Measurements on TiB2 (P6/mmm, AlB2 type, 100 g load) yield a Knoop hardness of 2710 kgf/mm².
By experiment, one obtains for TlBr (500 g load, <110> and <100>) a Knoop hardness of 11.9 kgf/mm².